Experimental results

## Si (crystalline silicon)
Measured results
band gap: 1.1 eV

## CdTe (V-doped)
Measured results
band gap: 1.56 eV

## Cu2O (Pn-3m, cuprite, approximate, 300 K)
Measured results
band gap: 2.0 eV

## V2O5 (film, polycrystalline, pulsed laser deposited at 470-520 K)
Measured results
band gap: 2.52 eV

## Hg0.691Cd0.309Te (from refractive index peak position, bulk sample, infrared spectroscopic ellipsometry, 298 K)
Measured results
band gap: 0.32 eV

## HfO2 (film, MBE film on Ge)
Measured results
band gap: 5.6 eV

## Ag2SrGeS4 (tetragonal)
Measured results
band gap: 1.73 eV

## SnO2 (P42/mnm, rutile)
Measured results
band gap: 3.59 eV

## Ga0.55Al0.45As (at direct-indirect crossover, 298 K)
Measured results
band gap: 1.99 eV

## ZrSSe (n-type, approximate)
Measured results
band gap: 1.46 eV

## HgI2 (low temperature, exciton energy plus binding energy, exciton spectroscopy)
Measured results
band gap: 2.37 eV

## P (black phosphorus, direct, multilayer flake about 30 nm thick)
Measured results
band gap: 0.3 eV

## GaAs (F-43m, zincblende, at the Gamma point)
Measured results
band gap: 1.42 eV

## ZnLu2S4 (Pnma, olivine type)
Measured results
band gap: 3.7 eV

## SrCl2
Measured results
band gap: 7.5 eV

## CuBr (cubic, direct, 300 K)
Measured results
band gap: 2.94 eV

## SiC (β)
Measured results
band gap: 2.2 eV

## SrTiO3 (cubic, approximate observed value)
Measured results
band gap: 3.0 eV

## GaSb (zincblende, direct, T up to about 10 K, 10 K)
Measured results
band gap: 0.81 eV

## Hg0.2Cd0.8Te (approximate value and composition)
Measured results
band gap: 1.1 eV

## Mg0.62Zn0.38O (film, cubic)
Measured results
band gap: 5.51 eV

## TiO2 (film, approximate value, anodic oxide)
Measured results
band gap: 3.0 eV

## ZrTe5 (monolayer, 2D topological insulator gap, at surface step edge)
Measured results
band gap: 0.08 eV

## Cs4Sn5S12 (orthorhombic)
Measured results
band gap: 2.3 eV